Laboratory data

TiAl (γ) | experimental | Young's modulus 176 GPa
Ba0.92Ca0.08TiO3 (ceramic, poled, Y33 at constant field, along c, 298 K) | experimental | Young's modulus 113.3 GPa
MoS2 (monolayer, 2D material, in the basal plane) | experimental | Young's modulus 270 GPa
Ti (commercially pure, unalloyed grades, 700 K) | experimental | Young's modulus 77.2 GPa
Fe (Im-3m, α, bcc, along [110]) | experimental | Young's modulus 219 GPa
SiO2 (amorphous, fused silica, 298 K) | experimental | Young's modulus 73.1 GPa
Fe3Al (Fm-3m, D0_3) | experimental | Young's modulus 141 GPa
Ta | experimental | Young's modulus 188.35 GPa